Experimental results

MnGaF5 (β, orthorhombic, for Mn, 77 to 293 K) | experimental | effective paramagnetic moment 5.75 μB
TmCo2Si2 (for Tm) | experimental | effective paramagnetic moment 6.9 μB
Co0.6Ni0.4As3 (skutterudite, per Ni atom, for Ni) | experimental | effective paramagnetic moment 1.24 μB
GdAs (cubic, for Gd) | experimental | effective paramagnetic moment 8.2 μB
Cs2CrOCl5 (K2PtCl6 type, for Cr, 298 K) | experimental | effective paramagnetic moment 1.8 μB
UGa2 (P6/mmm, AlB2 type, for U, in the basal plane) | experimental | effective paramagnetic moment 3 μB
Cs2CoCl4 (average of principal values, for Co, 83.8 K) | experimental | effective paramagnetic moment 4.36 μB
Mn0.65Rh0.35 (for Mn) | experimental | effective paramagnetic moment 2.37 μB
NiAl (Pm-3m, CsCl type, dilute Fe impurities, 50 to 2000 ppm, in stoichiometric NiAl; per Fe atom, for Fe) | experimental | effective paramagnetic moment 4.9 μB
Ce60La20Ru20 (amorphous, film, approximate, Curie-Weiss fit, for Ce) | experimental | effective paramagnetic moment 1.5 μB
K3Fe(CN)6 (from molar susceptibility, diamagnetic correction neglected, for Fe) | experimental | effective paramagnetic moment 2.4 μB
VCl2 (CdI2 type, for V) | experimental | effective paramagnetic moment 3.96 μB
CsMg0.92Mn0.08Br3 (for Mn) | experimental | effective paramagnetic moment 6.2 μB
MnP (Curie-Weiss fit 420-660 K, for Mn, 420 to 660 K) | experimental | effective paramagnetic moment 2.36 μB
K2MnCl6 (Fm-3m, K2PtCl6 type, for Mn) | experimental | effective paramagnetic moment 3.9 μB
FeCl2(H2O)4 (for Fe) | experimental | effective paramagnetic moment 5.25 μB
Fe(SO4)(OH)(H2O)2 (butlerite, single-temperature value near room temperature, lowered by antiferromagnetic coupling, for Fe) | experimental | effective paramagnetic moment 3.8 μB
(NH4)3Mo(NCS)6(H2O)4 (for Mo, 295 K) | experimental | effective paramagnetic moment 3.7 μB
PrRu4Sb12 (Im-3, filled skutterudite, Curie-Weiss fit above 50 K, for Pr) | experimental | effective paramagnetic moment 3.58 μB
GdPd3 (Pm-3m, AuCu3 type, for Gd) | experimental | effective paramagnetic moment 8 μB
MnSO4(HgO)2 (at given temperature, Curie-Weiss law not obeyed, for Mn, 293 K) | experimental | effective paramagnetic moment 5.83 μB
Pt0.9995Mn0.0005 (dilute spin glass alloy, Curie-Weiss fit above freezing temperature, for Mn) | experimental | effective paramagnetic moment 6.44 μB
Pr0.9Rh4Sb10.2Sn1.8 (Im-3, filled skutterudite, for Pr, 100 to 200 K) | experimental | effective paramagnetic moment 3.66 μB
CrSb (P63/mmc, for Cr) | experimental | effective paramagnetic moment 3.89 μB
KEr(MoO4)2 (fit over 20-300 K, for Er, along a) | experimental | effective paramagnetic moment 9.8 μB
Yb0.9Co4Sb10.2Sn1.8 (Im-3, filled skutterudite, low-temperature fit, for Yb) | experimental | effective paramagnetic moment 1.56 μB
Sr2ScO3CoAs (polycrystal, for Co) | experimental | effective paramagnetic moment 1.34 μB
Cr2O3 (rhombohedral, for Cr) | experimental | effective paramagnetic moment 3.73 μB
Ba3MnMo9O32(H2O)12 (from susceptibility at a single temperature, for Mn, 301 K) | experimental | effective paramagnetic moment 3.88 μB
(NH4)2FeF5(H2O) (for Fe) | experimental | effective paramagnetic moment 5.97 μB
WCl5 (approximate, for W) | experimental | effective paramagnetic moment 1.1 μB
Cu(NH3)4(NO2)2 (for Cu) | experimental | effective paramagnetic moment 1.82 μB